Experimental results

- BaMoO4 (tetragonal, 298 K): formation enthalpy (measured) -1516.3 kJ/mol
- Ca3Cr2Si3O12 (uvarovite, 298 K): formation enthalpy (measured) -6034.6 kJ/mol